Reported measurements

composition, source, work function [eV]
Pd2Si, experimental, 5.1
"Th (polycrystal, Richardson value with fitted prefactor)", experimental, 3.4
Y (hcp), experimental, 3.2
"Zr (P63/mmc, hcp, 298.15 K)", experimental, 4.1
"CeB6 (effective, with Richardson constant 3.6 A/cm2/K2)", experimental, 2.6
"Re (hexagonal close-packed, approximate value)", experimental, 5
Zn (average value), experimental, 4.3
"ZnO ((10-10) face, sputtered and annealed, extrapolated to time zero after annealing)", experimental, 5
W ((001) face), experimental, 4.6
ThO2 (approximate value), experimental, 2.5
"HfB2 (approximate, effective thermionic, on HfC base, 2240 K)", experimental, 3.7
Hf (thermionic), experimental, 3.6
Cs, experimental, 1.9
"C (monolayer, graphene)", experimental, 4.4
Fe (measured in UHV), experimental, 4.6
"Cu (polycrystal, Richardson value with fitted prefactor)", experimental, 4.6
"Pt ((110) face, recommended literature value)", experimental, 5.5
"VC (film, coating on W, 1300 to 2000 K)", experimental, 3.9
CeB6 (approximate), experimental, 3
Mn, experimental, 3.8
"WS2 (effective work function of 2D material layer, surface not stated clean)", experimental, 4.5
TiC, experimental, 3.5
Cu ((110) face), experimental, 4.5
Zr, experimental, 4.1